Experimental results

[experimental] PuI3: melting point = 770 °C
[experimental] B6H10: melting point = -63 °C
[experimental] PbBi2Te4 (rhombohedral, incongruent): melting point = 591 °C
[experimental] AmCl3: melting point = 750 °C
[experimental] Mg2Si (congruent): melting point = 1090 °C
[experimental] SrAl4 (congruent): melting point = 1040 °C
[experimental] Be3Al2(SiO3)6 (beryl, hexagonal, uncertainty of 100 C): melting point = 1410 °C
[experimental] Bi4Si3O12: melting point = 1030 °C
[experimental] Cu3SbS3 (tetrahedrite, skinnerite): melting point = 555 °C
[experimental] Ca3Al2O6 (incongruent): melting point = 1540 °C
[experimental] Na5Tm9F32: melting point = 910 °C
[experimental] GdP (Fm-3m, NaCl type): melting point = 2540 °C
[experimental] AsF5: melting point = -79 °C
[experimental] Zn (hexagonal): melting point = 419 °C
[experimental] MnI2: melting point = 636 °C
[experimental] UB2 (hexagonal): melting point = 2380 °C
[experimental] CuCl2 (monoclinic): melting point = 598 °C
[experimental] La2Tl: melting point = 1200 °C
[experimental] Tl2O3 (reported values disagree, 717 C also given): melting point = 834 °C
[experimental] PbBi2S4 (orthorhombic, incongruent): melting point = 750 °C
[experimental] NaI (cubic): melting point = 651 °C
[experimental] Cs2BaCl4 (α): melting point = 570 °C
[experimental] BaSO4 (monoclinic): melting point = 1580 °C
[experimental] CrF5 (orthorhombic): melting point = 30 °C